Measured properties

ZnTe (second of three listed transitions, 298 K) by measurement -> transition pressure 8.9 GPa
Cs (Fm-3m, β (fcc, Cu type), to β′, fcc Cu type) by measurement -> transition pressure 4.2 GPa
CaO (Fm-3m, halite, to CsCl structure, 298 K) by measurement -> transition pressure 60 GPa
KHSO4 (II, to IV, 433 K) by measurement -> transition pressure 0.23 GPa
ZnTe (F-43m, zincblende, to ZnTe-II (complex structure, not rocksalt or beta-tin), increasing pressure) by measurement -> transition pressure 9.3 GPa
KH (Fm-3m, NaCl (B1), to CsCl (B2) structure) by measurement -> transition pressure 4 GPa
H2O (ice V, to ice VI, increasing pressure, 233 K) by measurement -> transition pressure 0.8 GPa
Sm (hP3, to mC4, 298 K) by measurement -> transition pressure 105 GPa
MnF2 (P42/mnm, rutile, to alpha-PbO2 structure, approximate, 298 K) by measurement -> transition pressure 1.3 GPa
Fe3O4 (magnetite, to high-pressure magnetite polymorph, approximate, 298 K) by measurement -> transition pressure 25 GPa
Am (Am-I, to Am-II, approximate) by measurement -> transition pressure 6 GPa
ZnTe (intermediate high-pressure phase, second of two transitions) by measurement -> transition pressure 12 GPa